Measured properties

## SrMnO3 (G-type, insulator)
Lab-measured results
magnetic order: antiferromagnetic

## Ni(OH)2 (P-3m1, CdI2 type, ferromagnetic layers coupled antiferromagnetically)
Lab-measured results
magnetic order: antiferromagnetic